Measured properties

[experimental] W (polycrystal, polycrystalline wire, for N2): heat of adsorption = 385 kJ/mol
[experimental] Pt ((111) face, molecular, initial, for N2): heat of adsorption = 15 kJ/mol
[experimental] Pd ((111) face, initial, low coverage, for CO, 300 K): heat of adsorption = 149 kJ/mol
[experimental] SiO2 (powder, silicalite-1 (MFI), for CH4, 300 K): heat of adsorption = 21 kJ/mol
[experimental] W (polycrystal, dissociative adsorption, approximate, for N2): heat of adsorption = 310 kJ/mol
[experimental] Ta (film, initial heat, dissociative chemisorption, for N2, 298 K): heat of adsorption = 590 kJ/mol
[experimental] Nb (for CO, 298 K): heat of adsorption = 544 kJ/mol
[experimental] Pt (for N2): heat of adsorption = 14 kJ/mol
[experimental] Al2O3 (differential heat near zero coverage, from helium, chromatographic adsorbent, for n-C4H10): heat of adsorption = 24 kJ/mol
[experimental] TiO2 (powder, molecular adsorption, for N2): heat of adsorption = 25 kJ/mol
[experimental] Au (film, single atoms, evaluated from adsorption temperatures, for Cn): heat of adsorption = 52 kJ/mol
[experimental] Pt ((311) face, initial heat, (1x2) reconstructed surface, for C2H4, 300 K): heat of adsorption = 220 kJ/mol